Table 9. Bandgap of some solids
Material	Eg (eV)
CeCo₂Si₂	0
Li₂SrSiS₄	3.94